Laboratory data

When LiNbO3 is measured, the piezoelectric coefficient e33 is 1.6 C/m².
Researchers measured Pb(Zr0.52Ti0.48)O3 (ceramic, poled, 298 K) and found that its piezoelectric coefficient e33 is 11 C/m².